Reported measurements

Measurements on GaN (long-wavelength electronic limit n_inf, extrapolated, in the basal plane) yield a refractive index of 2.35.
By experiment, one obtains for PbWO4 (P21/c, at 589 nm, monoclinic, least principal value) a refractive index of 2.27.
Measurements on MnO(OH) (at 671 nm, manganite, middle principal value) yield a refractive index of 2.25.
Measurements on CaHAsO4(H2O)2 (at 589 nm, pharmacolite, least principal value) yield a refractive index of 1.5825.
Measurements on Ca(IO3)2 (at 589 nm, lautarite) yield a refractive index of 1.84.
Measurements on Zn2PO4(OH) (at 589 nm, tarbuttite, middle principal value) yield a refractive index of 1.705.
By experiment, one obtains for CuCl (F-43m, at 643.8 nm, zincblende, 300 K) a refractive index of 1.9584.
By experiment, one obtains for Mg2SiO4 (at 589 nm, forsterite, least principal value) a refractive index of 1.636.
By experiment, one obtains for W (film, at 1500 nm, indicative, varies with preparation) a refractive index of 2.705.
Measurements on Au (at 633 nm) yield a refractive index of 0.18.
Measurements on K5Nd(SO4)4 (at 589 nm, greatest principal value) yield a refractive index of 1.584.
By experiment, one obtains for SnO2 (at 589 nm, tetragonal, in the basal plane, 298 K) a refractive index of 1.997.